Reported measurements

V3B2 (incongruent (peritectic)) by measurement -> melting point 2173 K